Laboratory data

Task: give the experimental result for Tl0.6Pb0.2Bi0.2Sr1.8Ba0.2Ca2Cu3O9 (P4/mmm, ceramic, Tl-1223, zero resistance, as-synthesized, approximate).
Answer: superconducting temperature 113 K

Q: What superconducting temperature has been measured for Pd6.5Se?
A: 0.66 K.